By experiment, one obtains for (BiS)1.2(TiS2)2 (misfit layered, lattice part, in the basal plane, 770 K) a thermal conductivity of 0.3 W/(m K).
Measurements on Tl9BiTe6 (lattice part, zone-refined, p-type, 298 K) yield a thermal conductivity of 0.39 W/(m K).
Measurements on Sn20.5As22I8 (298 K) yield a thermal conductivity of 0.5 W/(m K).
Measurements on H2O (ice, 273 K) yield a thermal conductivity of 2.25 W/(m K).
By experiment, one obtains for MgAl2O4 a thermal conductivity of 13 W/(m K).
By experiment, one obtains for SiC (ceramic, α, sintered) a thermal conductivity of 125 W/(m K).
Measurements on MoSi2 (tetragonal, 813 K) yield a thermal conductivity of 38 W/(m K).
By experiment, one obtains for Nb (annealed at 1200 C with Ti gettering, 4.2 K) a thermal conductivity of 30.5 W/(m K).
Measurements on Si (1200 K) yield a thermal conductivity of 26 W/(m K).
By experiment, one obtains for Si3N4 (ceramic, sintered, 296 K) a thermal conductivity of 27 W/(m K).
By experiment, one obtains for (LaS)1.197NbS2 (polycrystal, lattice part, in-plane direction of sintered sample, in the basal plane, 950 K) a thermal conductivity of 0.9 W/(m K).
Measurements on Cr2O3 (393 K) yield a thermal conductivity of 12.5 W/(m K).